Experiments find that Na5Fe(CN)5SO3(H2O)9 (relative to metallic Fe, for Fe, 298 K) has an isomer shift of 0.01 mm/s.

Experiments find that Fe4(Fe(CN)6)3 (insoluble Prussian blue, low-spin Fe(II) site, relative to Fe metal, for Fe, 1.6 K) has an isomer shift of 0.04 mm/s.

Experiments find that Al0.2Ga0.8N (film, relative to α-Fe; dilute implanted 57Fe probe, high-spin Fe3+ on Ga/Al site, 0.6 T applied, for Fe, 298 K) has an isomer shift of 0.12 mm/s.

Experiment gives EuF3 (153Eu 103-keV transition, relative to Eu2O3, for Eu, 4.2 K) an isomer shift of 0.94 mm/s.

Experiments find that NaI (relative to ZnTe, 129I centre shift, for I) has an isomer shift of -0.46 mm/s.

Experiments find that Pt0.03Fe0.97 (relative to 195Au/Pt source, for Pt) has an isomer shift of -1.9 mm/s.

Experiments find that Nd1.107Fe4B4 (relative to α-Fe, for Fe, 300 K) has an isomer shift of 0.026 mm/s.

Experiment gives Mn1.98Fe0.02Sb (relative to metallic iron, for Fe, 80 K) an isomer shift of 0.6 mm/s.

Experiments find that ScTaTe6O16 (against Cu(I) source at 80 K, for Te, 80 K) has an isomer shift of 0.78 mm/s.

Experiment gives Pt (dilute Au impurity in host (197Pt-doped), relative to Au metal, for Au, 4.2 K) an isomer shift of 1.4 mm/s.

Experiment gives SbCl3 (powder, relative to SnO2 source, for Sb, 78 K) an isomer shift of -13.8 mm/s.

Experiments find that La0.3Sr0.7FeO3 (perovskite, relative to Fe foil, high-spin Fe3+ site, for Fe, 4.2 K) has an isomer shift of 0.36 mm/s.